When PrBa2Cu3O6.5 (Pr sublattice, approximate oxygen content) is measured, the magnetic order is antiferromagnetic. Researchers measured Fe2O3 (powder, γ, cubic) and found that its magnetic order is ferrimagnetic.